{"formula": "Bi2Te3 (for Sb, 533 to 773 K)", "source": "experimental", "diffusion prefactor D0 [cm²/s]": 0.00043}